Values from experiment

Measurements on ZnO (at 633 nm, wurtzite, r33, clamped) yield a Pockels coefficient of 2.6 pm/V. By experiment, one obtains for GaAs (at 10600 nm, cubic -43m, r41, clamped (high frequency)) a Pockels coefficient of 1.5 pm/V. By experiment, one obtains for KH2AsO4 (at 550 nm, r63, unclamped (DC voltage)) a Pockels coefficient of 10.9 pm/V. By experiment, one obtains for GaAs (F-43m, at 900 nm, zincblende, r41, unclamped) a Pockels coefficient of -1.6 pm/V. By experiment, one obtains for InP (at 1060 nm, r41, clamped) a Pockels coefficient of 1.34 pm/V. By experiment, one obtains for LiNbO3 (r51, unclamped) a Pockels coefficient of 33 pm/V. By experiment, one obtains for AgGaS2 (at 633 nm, r63, unclamped) a Pockels coefficient of 3 pm/V. Measurements on Sr0.6Ba0.4Nb2O6 (tetragonal 4mm, r33) yield a Pockels coefficient of 420 pm/V. By experiment, one obtains for CdS (P63mc, at 10600 nm, wurtzite, effective rc, unclamped) a Pockels coefficient of 5.2 pm/V.